Sr0.75Ba0.25Nb2O6 (at 633 nm, tungsten bronze, r51, unclamped) was studied experimentally, and its Pockels coefficient equals 40 pm/V.